Co (atomisation enthalpy at 298 K, from standard state, 298 K) | experimental | cohesive energy 425.1 kJ/mol
Li (standard enthalpy of sublimation) | experimental | cohesive energy 161 kJ/mol
Ge (atomisation enthalpy) | experimental | cohesive energy 376.6 kJ/mol
Mo (standard enthalpy of atomization at 298 K, 298 K) | experimental | cohesive energy 658 kJ/mol
Fe (0 K) | experimental | cohesive energy 414 kJ/mol
Cs (standard sublimation enthalpy) | experimental | cohesive energy 79 kJ/mol
Nd (standard enthalpy of atomisation) | experimental | cohesive energy 327.6 kJ/mol
Mn (standard enthalpy of atomisation from the element's standard state, not 0 K energy) | experimental | cohesive energy 284 kJ/mol
Ir (enthalpy of atomisation at 298 K, 298 K) | experimental | cohesive energy 690 kJ/mol
Mn (standard enthalpy of atomization at 298 K, 298 K) | experimental | cohesive energy 279 kJ/mol
Y (standard enthalpy of atomisation) | experimental | cohesive energy 410 kJ/mol
Au (sublimation enthalpy at 298 K, 298 K) | experimental | cohesive energy 368.2 kJ/mol